composition, source, band gap [eV]
"InP (at 0 or 4 K, 4 K)", measured, 1.4
"CuInSe2 (I-42d, chalcopyrite, 300 K)", measured, 1.04
B (approximate), measured, 1.5
"ZnO (P63mc, wurtzite, free from donors, approximate, 298 K)", measured, 3.2
FeSb2 (approximate), measured, 0.03
"GaP (F-43m, zincblende, indirect, 4 K)", measured, 2.34
"SnO2 (P42/mnm, cassiterite)", measured, 3.5
"ZnO (film, sputtered transparent conducting film)", measured, 3.3
"CuAlS2 (A exciton series limit, low temperature, exciton reflectivity)", measured, 3.58
"BaSi2 (polycrystal, orthorhombic, thermal gap from conductivity at 293-1073 K, electrical conductivity vs temperature)", measured, 1.3
"SrTiO3 (cubic perovskite, indirect)", measured, 3.25
SrBi2Nb2O9 (orthorhombic), measured, 3.43
Li3AlN2 (cubic), measured, 4.4
"CuGaS2 (I-42d, chalcopyrite, direct)", measured, 2.4
"Zn2In2S5 (R3m, IIIa, direct, E perpendicular to c, reflection, 300 K)", measured, 2.5
ZnS (crystalline), measured, 3.7
"ZnO (P63mc, wurtzite, direct, at liquid-helium temperature)", measured, 3.44
Cu2ZnGeS4, measured, 2.15
"SiO2 (amorphous, film, ion-beam sputtered)", measured, 8.3
SiC, measured, 2.8
"GaAs0.85Sb0.15 (film, liquid-phase epitaxy, photoemission, 300 K)", measured, 1.18
InSb (purest samples), measured, 0.17
"ZnS (β, direct, 300 K)", measured, 3.6
CdS (approximate value), measured, 2.3